Reported measurements

## W (Im-3m, bcc)
Experimental results
elastic constant C44: 160 GPa

## PbS (galena, 298 K)
Experimental results
elastic constant C44: 24.8 GPa

## NaAlSi3O8 (low albite, triclinic; x2 parallel to b, x1 perpendicular to b and c)
Experimental results
elastic constant C44: 24.9 GPa

## CsH2AsO4
Experimental results
elastic constant C44: 6.66 GPa